{"formula": "NaCl (Fm-3m, rock-salt)", "source": "measured", "bulk modulus [GPa]": 26.6}